Researchers measured Na2S and found that its heat of fusion is 19 kJ/mol.
Researchers measured K2SO4 and found that its heat of fusion is 37 kJ/mol.